compound & method & Curie temperature [K] \\
\hline
Ni0.80Fe0.20 (Fm-3m, fcc (A1)) & experiment & 843 \\
YFe2 (Fd-3m, cubic Laves) & experiment & 500 \\
Ho (helical to conical ferromagnetic state, zero field) & experiment & 20 \\
GdNi2 (Fd-3m, C15 Laves (MgCu2 type)) & experiment & 79 \\
Cr3(Cr(CN)6)2 (dehydrated, ferrimagnet) & experiment & 219 \\
CrPt3 (Pm-3m, Cu3Au type, atomically ordered) & experiment & 481 \\
NiFe2O4 (ferrimagnetic) & experiment & 868 \\
Fe2Cr0.96Mn0.04Al (B2 type, disordered) & experiment & 368 \\